Experimental results

Experiments find that Cu2O (ground-state exciton effective Rydberg) has an exciton binding energy of 140 meV. Experiments find that ZnO (film, A exciton, epitaxial on sapphire, 295 K) has an exciton binding energy of 63.1 meV.